## In2S3 (SOL-A, 298 K)
Measured results
heat capacity: 28.195 cal/(mol K)

## Ho (α, 298 K)
Measured results
heat capacity: 6.49 cal/(mol K)

## Al2O3(H2O)3 (298 K)
Measured results
heat capacity: 44.491 cal/(mol K)

## Co (α, hexagonal, 298 K)
Measured results
heat capacity: 5.93 cal/(mol K)

## S
Measured results
heat capacity: 5.22 cal/(mol K)

## AgCl (amorphous, mean over a temperature interval centred on T, 301 K)
Measured results
heat capacity: 12.29 cal/(mol K)

## LiBO2 (298 K)
Measured results
heat capacity: 14.3 cal/(mol K)

## CaSO4(H2O)0.5 (α (macro), 298 K)
Measured results
heat capacity: 28.54 cal/(mol K)

## Cu (average over range, 273 to 303 K)
Measured results
heat capacity: 5.8 cal/(mol K)

## PH4I (298 K)
Measured results
heat capacity: 26.2 cal/(mol K)

## MgSO4 (298 K)
Measured results
heat capacity: 23.06 cal/(mol K)

## Gd2O3 (cubic, 298 K)
Measured results
heat capacity: 25.22 cal/(mol K)

## C (graphite, 298 K)
Measured results
heat capacity: 2 cal/(mol K)

## Sm2(SO4)3(H2O)8 (298 K)
Measured results
heat capacity: 144.9 cal/(mol K)

## SiO2 (quartz, 298 K)
Measured results
heat capacity: 10.62 cal/(mol K)

## Ir (298 K)
Measured results
heat capacity: 5.966 cal/(mol K)

## TaB2
Measured results
heat capacity: 11.5 cal/(mol K)

## BeSO4(H2O)2 (298 K)
Measured results
heat capacity: 36.63 cal/(mol K)

## PbCl2 (298 K)
Measured results
heat capacity: 18.42 cal/(mol K)

## C (Fd-3m, diamond, 298 K)
Measured results
heat capacity: 1.462 cal/(mol K)

## Li (298 K)
Measured results
heat capacity: 6.1 cal/(mol K)

## Ti (α, 298.16 K)
Measured results
heat capacity: 6 cal/(mol K)

## La (SOL-A, 298 K)
Measured results
heat capacity: 6.486 cal/(mol K)

## Cr (Im-3m, bcc)
Measured results
heat capacity: 5.55 cal/(mol K)

## Sb2S3 (300 K)
Measured results
heat capacity: 28.2 cal/(mol K)

## TlCl (298 K)
Measured results
heat capacity: 12.17 cal/(mol K)

## Gd (298 K)
Measured results
heat capacity: 8.8 cal/(mol K)

## MgSO4(H2O)7 (291 to 319 K)
Measured results
heat capacity: 89 cal/(mol K)

## CaSO3(H2O)2 (298 K)
Measured results
heat capacity: 42.7 cal/(mol K)

## NH4F (solid, 284 K)
Measured results
heat capacity: 15.06 cal/(mol K)

## La(NO3)3(H2O)6 (mean over range, 273 to 289 K)
Measured results
heat capacity: 100.7 cal/(mol K)

## UO2.667 (α, 298.15 K)
Measured results
heat capacity: 18.99 cal/(mol K)